Reported measurements

compound	unit cell (measured)
Be (c.p.h., 290 K)	a = 2.287 Å
Mo3Re (Pm-3n, film, A15)	a = 4.98 Å